composition & method & unit cell \\
\hline
Co(NH3)6HgCl5 & experiment & a = 21.03 Å, b = 7.59 Å, c = 8.38 Å \\
Fe2P (C22 type) & experiment & a = 5.87 Å, c = 3.46 Å \\